Experiment gives Au (film, at 508 nm, electrolytically deposited) an extinction coefficient of 2.075.